Cesium germanium iodide (CsGeI3) is a semiconductor whose band gap is 1.6 eV. La5Ge3 is a metallic conductor, and has no band gap. The accepted value for the band gap of SrCdGeSe4 is approximately 1.9 eV. Rb4GeP4Se12 possesses a band gap of about 2.0 eV.